Values from experiment

composition, source, density [g/cm³]
"HgS (metacinnabar, specific gravity of natural mineral)", experimental, 7.7
Si3N4 (reinforcement fibre or whisker), experimental, 3.2
"Ni2B (tetragonal, theoretical density from lattice)", experimental, 8.1
"MgO (ceramic, indicative value)", experimental, 3.6
Ni (293 K), experimental, 8.8
ZnCa(OH)2SiO3 (clinohedrite), experimental, 3.3
Bi (initial density of shock-test sample), experimental, 9.8
"Rb2MnF6 (P63mc, hexagonal, K2MnF6 type)", experimental, 4